Measured properties

Experiments find that Gd2O3 (monoclinic) has a unit cell of a = 14.06 Å, b = 3.55 Å.
Experiment gives SiC (75R) a unit cell of a = 3.08 Å, c = 188.88 Å.